Pb (400 K) | experimental | thermal conductivity 34 W/(m K)
SiO2 (amorphous, quartz glass, 373 K) | experimental | thermal conductivity 1.4 W/(m K)
Fe3O4 (353.9 K) | experimental | thermal conductivity 4.3 W/(m K)
BN (ceramic, hot-pressed, parallel orientation, 973 K) | experimental | thermal conductivity 13 W/(m K)
HgCl (calomel, along c, 298 K) | experimental | thermal conductivity 1.4 W/(m K)
Cu (Fm-3m, fcc, 293 K) | experimental | thermal conductivity 391 W/(m K)
Ag (over 99.98% pure, 273.15 K) | experimental | thermal conductivity 419 W/(m K)
KMg3(AlSi3O10)(OH)2 (phlogopite, typical value, natural mica, along normal to layers, 873.2 K) | experimental | thermal conductivity 0.3 W/(m K)
Tc (hcp, 298 K) | experimental | thermal conductivity 51 W/(m K)
SiC (ceramic, alpha, sintered, >98 wt% SiC, bulk density 3.14-3.18 g/cm3, 673 K) | experimental | thermal conductivity 62 W/(m K)
Ta (bcc, 293 K) | experimental | thermal conductivity 58 W/(m K)
Al2O3 (ceramic, substrate ceramic) | experimental | thermal conductivity 31 W/(m K)